[experimental] Si (at 514 nm): reflectance = 36 %
[experimental] CuFe2S3 (Pnma, at 580 nm, cubanite, R1, polished section): reflectance = 38.3 %
[experimental] Au (film, at 800 nm, evaporated mirror coating): reflectance = 95 %
[experimental] Mn (at 257 nm): reflectance = 36.5 %
[experimental] Ag3AuSe2 (at 560 nm, fischesserite): reflectance = 29.9 %
[experimental] Pb5Sb4S11 (at 420 nm, boulangerite, maximum): reflectance = 42 %
[experimental] Pb5Sb4S11 (at 600 nm, boulangerite, minimum): reflectance = 37 %
[experimental] Ag (at 9000 nm, polished surface): reflectance = 99 %
[experimental] Co3S4 (Fd-3m, at 700 nm, linnaeite): reflectance = 47.9 %
[experimental] Rh (at 1600 nm, 15° incidence, silvered mirror reference, 298 K): reflectance = 89.5 %
[experimental] Al (film, at 500 nm, evaporated film, 298 K): reflectance = 92 %
[experimental] BN (ceramic, at 1e+06 nm, at 300 GHz, partly sample-dependent): reflectance = 13 %
[experimental] AgPb3MnSb5S12 (at 580 nm, uchucchacuaite, R2, higher of two polarisations): reflectance = 42.6 %
[experimental] KFe2S3 (Cmcm, at 400 nm, rasvumite, R2, polished section): reflectance = 23.6 %
[experimental] Cu5As2 (at 640 nm, koutekite, R2 of anisotropic polished section): reflectance = 40.2 %
[experimental] Cr (at 413 nm): reflectance = 69.5 %
[experimental] As2S3 (at 546 nm, orpiment, R2, maximum for polarised light, polished section): reflectance = 27.5 %
[experimental] Tl2Sb6As4S16 (Pna21, at 400 nm, pierrotite, R2, higher reflectance of polished section): reflectance = 39.6 %
[experimental] TiC (visible light): reflectance = 47 %
[experimental] Ti (at 600 nm): reflectance = 57.9 %
[experimental] CuInSe2 (at 1550 nm, 293 K): reflectance = 24 %
[experimental] Au (film, at 400 nm, evaporated): reflectance = 38.7 %
[experimental] GaAs (at 590.4 nm, derived from measured pseudo-optical function): reflectance = 35.6 %
[experimental] CsI (at 145800 nm, reststrahlen peak maximum, 298 K): reflectance = 86 %